Ge (double acceptor, 0/-, for Zn) by measurement -> defect level above the valence band 0.03 eV
AlN (film, acceptor, for Zn, 10 K) by measurement -> defect level above the valence band 0.74 eV
Ge (substitutional, acceptor, lower of two levels, for Au) by measurement -> defect level above the valence band 0.15 eV
GaAs (acceptor, extrapolated to 0 K, for Cr) by measurement -> defect level above the valence band 0.69 eV
Si (p-type, for FeB pair) by measurement -> defect level above the valence band 0.1 eV
SiC (for B) by measurement -> defect level above the valence band 0.39 eV
ZnSiP2 (I-42d, acceptor, for Cu) by measurement -> defect level above the valence band 0.95 eV
GaN (acceptor, -/0, Ga site, for Ca) by measurement -> defect level above the valence band 0.5 eV
Si (donor, 0/+, for Cr-B pair) by measurement -> defect level above the valence band 0.28 eV
Hg0.61Cd0.39Te (film, acceptor, Sb-doped sample, for Hg vacancy) by measurement -> defect level above the valence band 0.0108 eV
Si (shallow acceptor, for B) by measurement -> defect level above the valence band 0.0444 eV
Si (donor, p-type, emission enthalpy, for Au, 250 to 300 K) by measurement -> defect level above the valence band 0.34 eV